composition	linear thermal expansion coefficient (lab-measured) [10⁻⁶/K]
SiC (β, 1273 K)	5.8
Si (fcc lattice, 293 K)	2.5
SrTiO3 (cubic, 298 K)	10.8
Cr (300 K)	5.1
Tm (293 K)	12
Al(OH)3 (along perpendicular to layer)	15
TiC (Fm-3m, rock-salt)	8.5
SrTi4(PO4)6 (NZP type, along c, 298 to 1273 K)	-1.83
Cu (bonding wire)	16
Sm2Zr2O7 (mean value)	10.8
Y (P63/mmc, hcp, average over directions)	12
Fe (commercially pure)	11.6
Rh (annealed)	7.9
SiC (polycrystal, CVD)	3.5
LiCl (173 K)	36.4
CdTe (F-43m, zincblende)	5.4
Mo (Im-3m, bcc, 298 to 1773 K)	6.51
U (polycrystal, α, orthorhombic, 295 K)	13
Ta5Si3 (along c, 293 to 1273 K)	8
Al (99.5% purity, 293 to 873 K)	28.5
Th (polycrystal, 293 to 873 K)	13.7
Nb2AsC (average over a and c axes)	5.5
Cu (commercial purity, electrolytic (ETP), 298 K)	16.5
Au (wrought, 298 K)	14.2
Nb5Si3	8.82
YBa2Cu3O6.2 (tetragonal, heated or cooled in N2, oxygen deficiency 0.8)	10.7
Be (P63/mmc, hcp, 293 to 473 K)	13.3
TiO2 (I41/amd, anatase, along c, 298 K)	7.57
TiO2 (P42/mnm, ceramic, rutile, guideline value, technical ceramic, 293 to 1273 K)	7.3
AlN (P63mc, ceramic, wurtzite, hot-pressed, 293 to 473 K)	4.3
SiC (75 K)	0.09
Ga (along a, 293 K)	16.6